Values from experiment

Researchers measured Be (filament, 813 K) and found that its Young's modulus is 255 GPa.
Researchers measured ZrO2 (polycrystal, monoclinic, 1273 K) and found that its Young's modulus is 153 GPa.
Researchers measured B4C (ceramic, approximate) and found that its Young's modulus is 450 GPa.
When Be (polycrystal, extruded structural-grade beryllium) is measured, the Young's modulus is 290 GPa.
Researchers measured Ni2CoFeV0.5Mo0.2 (polycrystal, 873 K) and found that its Young's modulus is 120.6 GPa.
Researchers measured BN (polycrystal, cubic, binderless sintered, grain size 2-12 um, 298 K) and found that its Young's modulus is 900 GPa.
Researchers measured Mn (complex cubic) and found that its Young's modulus is 200 GPa.
Researchers measured TiC and found that its Young's modulus is 449 GPa.
Researchers measured (ZrO2)0.97(Y2O3)0.03 (ceramic, tetragonal, hot isostatically pressed) and found that its Young's modulus is 205 GPa.
When Cu47.5Zr47.5Al5 (amorphous, metallic glass) is measured, the Young's modulus is 87 GPa.
When MgO (along [111]) is measured, the Young's modulus is 343 GPa.
When Cu (fcc, derived from single-crystal elastic constants, along [110]) is measured, the Young's modulus is 130.3 GPa.